[experimental] NiFe0.5Ga1.5O4: saturation moment per atom = 0.13 μB
[experimental] Fe: saturation moment per atom = 2.2 μB
[experimental] ErFe11Ti (I4/mmm, ThMn12 type, 293 K): saturation moment per atom = 0.954 μB
[experimental] YFe10V2 (I4/mmm, ThMn12 type, 293 K): saturation moment per atom = 1.093 μB
[experimental] PrFe10SiC0.5 (I41/amd, powder, BaCd11 type, 300 K): saturation moment per atom = 0.736 μB
[experimental] Y3Fe5O11F (Ia-3d, garnet): saturation moment per atom = 0.185 μB
[experimental] CuMg0.5Mn1.5O4 (Fd-3m, spinel, 4 K): saturation moment per atom = 0.546 μB
[experimental] Ba3Ni2Fe24O41 (Z-type hexaferrite, 0 K): saturation moment per atom = 0.351 μB
[experimental] AmFe2 (Fd-3m, cubic Laves phase (MgCu2 type)): saturation moment per atom = 1.04 μB
[experimental] Nd3Ni13B2 (at 9 T, 4.2 K): saturation moment per atom = 0.381 μB
[experimental] YCo3.5Cu0.5B (at 9 T, 4.2 K): saturation moment per atom = 0.283 μB
[experimental] Ga0.92Mn0.08As (cubic): saturation moment per atom = 0.14 μB